[measured] ZrC: work function = 3.94 eV
[measured] K (film, bcc, layer deposited on W(110)): work function = 2.55 eV
[measured] Tl (relatively uncertain value): work function = 3.84 eV
[measured] Cu (typical value): work function = 4.6 eV
[measured] GaP: work function = 4.3 eV
[measured] Zr (thermionic): work function = 4.05 eV
[measured] Sn (I41/amd, A5): work function = 4.31 eV
[measured] Pd (polycrystal, outgassed and annealed at high temperature in high vacuum): work function = 5 eV
[measured] Pd: work function = 5.5 eV
[measured] Pb: work function = 4.18 eV
[measured] Ag ((111) face): work function = 4.53 eV
[measured] W: work function = 4.565 eV
[measured] Nb (polycrystal, from positive/negative ion current ratio, 1944 K): work function = 3.97 eV
[measured] Pb (W0 in W = W0 + alpha T, extrapolated to 0 K): work function = 4 eV
[measured] SiC ((0001) face, 6H, n-type, Si-terminated): work function = 4.8 eV
[measured] Th (Richardson fit, A = 60.2 A/cm2/K2): work function = 3.3521 eV
[measured] W ((110) face, microstructure of 110 faces): work function = 5.26 eV
[measured] CaB6 (thermionic emitter): work function = 2.86 eV
[measured] Ba: work function = 2.5 eV
[measured] LuB6 (extrapolated to 0 K; increases linearly with temperature): work function = 3 eV
[measured] W ((100) face): work function = 4.5 eV
[measured] Ir ((100) face, clean (5x1) reconstructed surface): work function = 5.1 eV
[measured] Ir (Fm-3m, A1 (fcc)): work function = 5.03 eV
[measured] W (thermionic cathode): work function = 4.5 eV
[measured] Ni: work function = 4.75 eV
[measured] V2O5 (stoichiometric): work function = 7 eV
[measured] W ((110) face, bcc, mean of 13 values): work function = 5.21 eV
[measured] In (I4/mmm, tetragonal, In type): work function = 4.08 eV
[measured] Pt (Fm-3m, fcc (A1)): work function = 5.3 eV
[measured] Pt ((110) face, recommended literature value): work function = 5.53 eV
[measured] Al (Fm-3m, (100) face, fcc): work function = 4.2 eV
[measured] In4Sn3O12 (film, 1e+21 carriers per cm³, sputtered at room temperature, degenerate n-type, 298 K): work function = 4.8 eV